Laboratory data

AlFeF5(H2O)2 (first of two fitted Fe2+ sites, for Fe, 297 K) | measured | quadrupole splitting 2.62 mm/s
Fe0.7Mn0.3PO4 (Pnma, η (heterosite), for Fe, 298 K) | measured | quadrupole splitting 1.38 mm/s
FeNb0.6W0.4O4 (intermediate-valence Fe doublet, for Fe, 77 K) | measured | quadrupole splitting 1.88 mm/s
Fe2F5(H2O)7 (Fe3+ in FeF5(OH2) octahedra, for Fe, 76 K) | measured | quadrupole splitting 0.643 mm/s
LiFePO4 (Pnma, olivine, for Fe, 300 K) | measured | quadrupole splitting 3 mm/s
BaFe10Mn2O19 (hexaferrite, 2a site, for Fe, 80 K) | measured | quadrupole splitting 0.5 mm/s
Co3O4 (B site, 57Fe daughter of 57Co dopant, for Fe, 298 K) | measured | quadrupole splitting 0.73 mm/s
Fe9O3(Si6O17)(OH)5 (P21/c, deerite, Fe3+ doublet; natural sample, minor Mg, Al, for Fe, 375 K) | measured | quadrupole splitting 0.29 mm/s
Ca0.8Na0.2Mg0.8Fe0.2Si2O6 (pyroxene, Fe3+ at M1 site, for Fe, 298 K) | measured | quadrupole splitting 0.59 mm/s
BaRuO4(H2O) (for Ru) | measured | quadrupole splitting 0.44 mm/s
Li0.5Cr1.25Fe1.25O4 (ceramic, spinel, octahedral B site, magnetic sextet, for Fe, 77 K) | measured | quadrupole splitting 0.04 mm/s
Fe2F5(H2O)2 (Fe2+ site, for Fe, 293 K) | measured | quadrupole splitting 2.57 mm/s